Measured properties

- ZnTe (80 K): Debye temperature (experimental) 250 K
- W (elastic): Debye temperature (experimental) 384 K
- Zr (P63/mmc, hcp): Debye temperature (experimental) 289 K
- Mn (cubic, calorimetric, 293 K): Debye temperature (experimental) 410 K
- Ba8Cd7.6Ge38.4 (type-I clathrate, calorimetric): Debye temperature (experimental) 192 K
- Ta (Im-3m, bcc): Debye temperature (experimental) 240 K
- Ni (fcc, at T near the Debye temperature, diffraction): Debye temperature (experimental) 420 K
- Ar (solid, Debye fit where heat capacity is half the Dulong-Petit value, calorimetric): Debye temperature (experimental) 85 K
- Ni (fit where Cv is about half the Dulong-Petit value, calorimetric): Debye temperature (experimental) 375 K
- Zn (limit T to 0 K, calorimetric): Debye temperature (experimental) 337 K
- Pb0.884Cd0.116Te (Fm-3m, powder, rocksalt, overall value, diffraction): Debye temperature (experimental) 130.1 K
- Zr (calorimetric, 4 K): Debye temperature (experimental) 295 K
- Kr (fcc, determined at low temperature): Debye temperature (experimental) 73 K
- Li0.61CoO2 (fit including Schottky anomaly term, calorimetric): Debye temperature (experimental) 501 K
- Ba (Im-3m, bcc, from specific heat between θ/2 and θ, calorimetric): Debye temperature (experimental) 110 K
- Cr (from specific heat between 1/3 and 2/3 of theta, calorimetric): Debye temperature (experimental) 405 K
- AgBr (determined at T about half the Debye temperature, calorimetric): Debye temperature (experimental) 140 K
- Sn (from low-temperature heat capacity, calorimetric): Debye temperature (experimental) 200 K
- Cr (fit at T near theta/2, calorimetric): Debye temperature (experimental) 430 K
- Zn (calorimetric): Debye temperature (experimental) 319 K
- GaAs (300 K): Debye temperature (experimental) 370 K
- TlV6S8 (approximate, narrow normal-state fit range, calorimetric): Debye temperature (experimental) 90 K
- La (P63/mmc, dhcp, calorimetric): Debye temperature (experimental) 152 K
- CrSb2 (maximum of the temperature-dependent Debye temperature at low temperature, calorimetric, 90 K): Debye temperature (experimental) 290 K